Reported measurements

Bi4Ge3O12 (r41) | experimental | Pockels coefficient 1.03 pm/V